Measurements on FeSe (298 K) yield a formation enthalpy of -69 kJ/mol.